Laboratory data

Researchers measured Fe (Fm-3m, polycrystal, γ, general high-angle boundary, 1623 K) and found that its grain-boundary energy is 0.76 J/m².